Experimental results

Q: What melting point has been measured for Rb2TiCl6 (fcc)?
A: 686 °C.

Task: give the experimental result for MgCl2(H2O)12.
Answer: melting point -16.4 °C

Task: give the experimental result for FeGa3 (CoGa3 type, incongruent (peritectic)).
Answer: melting point 824 °C

Task: give the experimental result for Ne (solid).
Answer: melting point -248.52 °C